Values from experiment

[lab-measured] NaF (at 193 nm, 298 K): refractive index = 1.4